Values from experiment

TiO2 (I41/amd, powder, anatase, average over directions) by measurement -> refractive index 2.55
LiNbO3 (at 632.8 nm, 5 mol% MgO-doped, Li/Nb = 0.97, in the basal plane) by measurement -> refractive index 2.2816
LiFePO4 (at 589 nm, triphylite, least principal value) by measurement -> refractive index 1.696
MgAl2(PO4)2(OH)2(H2O)8 (P-1, at 589 nm, gordonite, middle principal value) by measurement -> refractive index 1.543
HgS (at 589 nm, uniaxial form listed separately from cinnabar, in the basal plane) by measurement -> refractive index 2.58
MgO (Fm-3m, at 589 nm, periclase) by measurement -> refractive index 1.735
Fe3(PO4)2(OH)2 (P21/c, at 589 nm, barbosalite, middle principal value) by measurement -> refractive index 1.79
Ca3Al2(SiO4)3 (at 589 nm, grossular garnet) by measurement -> refractive index 1.73
KVO3 (at 589 nm, least principal value) by measurement -> refractive index 1.72
Au (at 1550 nm) by measurement -> refractive index 0.55
CuFe6(PO4)4(OH)8(H2O)4 (at 589 nm, chalcosiderite, middle principal value) by measurement -> refractive index 1.84
LiNbO3 (at 589.3 nm, in the basal plane) by measurement -> refractive index 2.286
NaAl11O17 (P63/mmc, at 589 nm, diaoyudaoite, in the basal plane) by measurement -> refractive index 1.688
Na5Ti2(Si2O7)(PO4)O2 (P1, at 589 nm, lomonosovite, middle principal value) by measurement -> refractive index 1.75
CaTiO3 (at 590 nm, orthorhombic perovskite, greatest principal value) by measurement -> refractive index 2.38
CsI (at 10600 nm) by measurement -> refractive index 1.74
TiO2 (film, at 550 nm, substrate at 303 K) by measurement -> refractive index 1.9
Al4Ta3O13(OH) (P6/m, at 589 nm, simpsonite, along c) by measurement -> refractive index 1.976
NaSb(OH)6 (P42/n, at 589 nm, mopungite, along c) by measurement -> refractive index 1.605
Cs2(UO2)2(SO4)3 (at 589 nm, middle principal value) by measurement -> refractive index 1.643
LiF (at 1400 nm, 293 K) by measurement -> refractive index 1.384
NH4NO3 (at 589 nm, hexagonal, stable below -18 C, along c) by measurement -> refractive index 1.623
Na5Al3F14 (P4/mnc, at 589 nm, chiolite, in the basal plane) by measurement -> refractive index 1.3486
Ge28Sb12Se60 (amorphous, at 10000 nm) by measurement -> refractive index 2.6038
Na16(Si4O6(OH)5)2(Si8O15(OH)6)(OH)10(H2O)28 (C2, at 589 nm, revdite, natural, Lovozero, middle principal value) by measurement -> refractive index 1.482
CaTiO3 (at 589 nm, orthorhombic perovskite, single value listed for anisotropic crystal) by measurement -> refractive index 2.38
GeS3 (amorphous, at 589 nm) by measurement -> refractive index 2.113
LiGaO2 (at 500 nm, orthorhombic, least principal value) by measurement -> refractive index 1.7477
FeCO3 (at 589 nm, siderite, along c) by measurement -> refractive index 1.63
SbSI (at 633 nm, I (paraelectric), along a, 295 K) by measurement -> refractive index 2.87
Be2SiO4 (at 589 nm, phenakite) by measurement -> refractive index 1.65
Na4Fe2(OH)2(SO4)4(H2O)3 (at 589 nm, middle principal value) by measurement -> refractive index 1.575